Experimental results

formula, source, resistivity [μΩ cm]
Co (298 K), measured, 6.2